Measured properties

| compound | density [g/cm³], experimental |
|---|---|
| Ba2Al4(CO3)4(OH)8(H2O)3 (Pmma, dresserite) | 2.96 |
| Fe (alpha) | 7.874 |